Laboratory data

According to lab measurements, FeRh (ordered body-centred cubic) has a Curie temperature of 675 K.

In the laboratory, Ca3Fe2(Fe1.5V1.5)O12 (Ia-3d, ceramic, garnet) shows a Curie temperature of 493 K.

According to lab measurements, Dy has a Curie temperature of 87 K.

In the laboratory, NdOs4As12 (zero field) shows a Curie temperature of 1.1 K.

In the laboratory, Cr3Te4 (monoclinic) shows a Curie temperature of 329 K.

According to lab measurements, Fe2RhS4 (Fd-3m, spinel) has a Curie temperature of 480 K.

According to lab measurements, Pr0.65Sr0.25Ca0.1MnO3 (Pnma, polycrystal, orthorhombic perovskite) has a Curie temperature of 244 K.

According to lab measurements, Fe2P has a Curie temperature of 220 K.

According to lab measurements, ThCoFe4 has a Curie temperature of 695 K.

According to lab measurements, GdNi has a Curie temperature of 69 K.

In the laboratory, SrFe10Al2O19 (P63/mmc, M-type hexaferrite) shows a Curie temperature of 629 K.

According to lab measurements, Dy0.36Er0.24Gd0.4Co2 (F-43m, polycrystal, cubic C15 superstructure, upper of two magnetic transitions, in 0.03 T) has a Curie temperature of 264 K.